By experiment, one obtains for GdIn3 (500 K) a linear thermal expansion coefficient of 20.1 10⁻⁶/K.
By experiment, one obtains for Fe0.705Co0.29Mn0.005 (well-annealed alloy, provisional values, 800 K) a linear thermal expansion coefficient of 12.9 10⁻⁶/K.
By experiment, one obtains for Cu (83 to 273 K) a linear thermal expansion coefficient of 14 10⁻⁶/K.
By experiment, one obtains for Zn (approximate value, along c) a linear thermal expansion coefficient of 60 10⁻⁶/K.
By experiment, one obtains for K2FeCl5(H2O) (along a, 298 K) a linear thermal expansion coefficient of 52 10⁻⁶/K.
Measurements on BN (pyrolytic, deposited at 1600 C, parallel to deposition surface, along a, 273 to 1348 K) yield a linear thermal expansion coefficient of 0.4 10⁻⁶/K.
Measurements on SiO2 (amorphous, fused quartz glass, listed as quartz, 293 K) yield a linear thermal expansion coefficient of 0.59 10⁻⁶/K.
By experiment, one obtains for SiO2 (amorphous, fused silica) a linear thermal expansion coefficient of 0.58 10⁻⁶/K.
By experiment, one obtains for CaAl4O7 (ceramic, mean coefficient up to the stated temperature, 773 K) a linear thermal expansion coefficient of 3.2 10⁻⁶/K.
Measurements on U (P42/mnm, beta, tetragonal, along c, 935 to 1045 K) yield a linear thermal expansion coefficient of 5.6 10⁻⁶/K.
Measurements on Al0.2Ga0.8PO4 (powder, low-cristobalite, along b) yield a linear thermal expansion coefficient of 20.3 10⁻⁶/K.
By experiment, one obtains for Ba (283 K) a linear thermal expansion coefficient of 20.35 10⁻⁶/K.
Measurements on Zr (hcp, 298 K) yield a linear thermal expansion coefficient of 5.4 10⁻⁶/K.
By experiment, one obtains for Ba2NaNb5O15 (along a, 323 to 473 K) a linear thermal expansion coefficient of 10.4 10⁻⁶/K.
By experiment, one obtains for MoSi2 (298 to 773 K) a linear thermal expansion coefficient of 7.79 10⁻⁶/K.
By experiment, one obtains for Lu2(WO4)3 (orthorhombic, along a, 473 to 1073 K) a linear thermal expansion coefficient of -9.7 10⁻⁶/K.